Measured properties

As measured, Mg (polycrystal, unreinforced cast matrix) is found to have a Vickers hardness of 27.9 kgf/mm². Ag3CuS2 (I41/amd, jalpaite, 100 g load) was studied experimentally, and its Vickers hardness equals 29 kgf/mm².